In the laboratory, Na3MgCO3PO4 (at 589 nm, bradleyite, middle principal value) shows a refractive index of 1.546.

According to lab measurements, CdSe (at 185057 nm, in the basal plane) has a refractive index of 3.1553.

In the laboratory, Na2Fe2Al(PO4)3 (P21/c, at 589 nm, wyllieite, natural mineral with minor Mn, Mg, Ca, least principal value) shows a refractive index of 1.688.

In the laboratory, InAs (at 3450 nm, at band gap wavelength) shows a refractive index of 3.52.

According to lab measurements, CsLa(SO4)2(H2O)4 (P21/c, at 665 nm, least principal value) has a refractive index of 1.53.

According to lab measurements, MgF2 (P42/mnm, at 643.85 nm, sellaite, along c, 292.65 K) has a refractive index of 1.3886.

According to lab measurements, BeF2 (at 589 nm, coesite-like) has a refractive index of 1.345.

In the laboratory, LiBr (long-wavelength limit, n infinity) shows a refractive index of 1.752.

In the laboratory, KH2PO4 (at 355 nm, in the basal plane, 298 K) shows a refractive index of 1.5311.

In the laboratory, Ca4Al2O7(H2O)12 (at 589 nm, least principal value) shows a refractive index of 1.52.

In the laboratory, ScF3 (at 589 nm, only one index listed) shows a refractive index of 1.401.

According to lab measurements, KFeSi3O8 (at 589 nm, iron-microcline, least principal value) has a refractive index of 1.585.

In the laboratory, ZnSe (ceramic, at 546.1 nm, 293 K) shows a refractive index of 2.6684.

According to lab measurements, GeO2 (amorphous) has a refractive index of 1.62.

According to lab measurements, Pr2(SO4)3(H2O)8 (at 589 nm, monoclinic, middle principal value) has a refractive index of 1.549.

In the laboratory, LiNH4SO4 (lithium line, middle principal value, 298 K) shows a refractive index of 1.437.

In the laboratory, Mg2PO4F (at 589 nm, middle principal value) shows a refractive index of 1.5719.

According to lab measurements, KBe2BO3F2 (at 656.3 nm, in the basal plane) has a refractive index of 1.477.

According to lab measurements, MgAl2O4 (ceramic, at 3000 nm, spinel) has a refractive index of 1.665.

In the laboratory, Al3(PO4)2(OH)3(H2O)5 (at 589 nm, wavellite, middle principal value) shows a refractive index of 1.526.

According to lab measurements, Al(UO2)2(PO4)2(OH)(H2O)8 (C2/c, at 589 nm, threadgoldite, least principal value) has a refractive index of 1.573.

According to lab measurements, MnSiO3 (at 589 nm, middle principal value) has a refractive index of 1.735.

In the laboratory, Mg7Si8O22(OH)2 (at 589 nm, anthophyllite, synthetic end-member, least principal value) shows a refractive index of 1.587.

In the laboratory, InP (at 12390 nm) shows a refractive index of 3.012.